Laboratory data

compound	unit cell (experimental)
CsNiF3	c = 5.22 Å
CsI (Pm-3m, CsCl structure)	a = 4.562 Å